Measured properties

Measurements on Ba2NaNb5O15 (orthorhombic, at 20-100 MHz, along c, 298 K) yield a static permittivity of 29.9.
Measurements on K3Li2Nb5O15 (4mm, along c, 303 K) yield a static permittivity of 100.
By experiment, one obtains for Al2O3 (sapphire, approximate, microwave substrate, in the basal plane) a static permittivity of 9.4.
By experiment, one obtains for KH2PO4 (small-signal, along c, 298 K) a static permittivity of 21.
Measurements on Pb5Ge3O11 (constant strain (clamped), along polarisation direction, along c) yield a static permittivity of 38.7.
Measurements on KH2AsO4 (along a, 298 K) yield a static permittivity of 62.
By experiment, one obtains for Pb(Ni0.3333Sb0.6667)0.05(Zr0.52Ti0.48)0.95O3 (ceramic, perovskite, poled, free (constant stress), along poling direction, mixed tetragonal and rhombohedral) a static permittivity of 801.
By experiment, one obtains for PCl5 (296 K) a static permittivity of 4.23.
By experiment, one obtains for AlN (along c, 298 K) a static permittivity of 10.
By experiment, one obtains for Mg2Al4Si5O18 (ceramic, cordierite, at 1 MHz) a static permittivity of 4.5.
Measurements on PbTe (Fm-3m, cubic) yield a static permittivity of 400.
By experiment, one obtains for SiO2 (amorphous, at 3 GHz) a static permittivity of 3.8.
By experiment, one obtains for AlN (P63mc, film, wurtzite, at 1 kHz, c-axis oriented, sputtered on Pt/Si, along c) a static permittivity of 10.4.
Measurements on SnO2 (tetragonal, along c) yield a static permittivity of 9.9.
Measurements on ZnS (P63mc, α, wurtzite, unclamped, in the basal plane) yield a static permittivity of 8.7.
By experiment, one obtains for Bi0.475Na0.4425K0.025Li0.0075Ba0.05TiO3 (ceramic, clamped, poled, perpendicular to poling axis, in the basal plane) a static permittivity of 258.